Reported measurements

Q: What Néel temperature has been measured for KMnCl3 (Pnma, orthorhombic)?
A: 2.1 K.

Task: give the experimental result for UN.
Answer: Néel temperature 50 K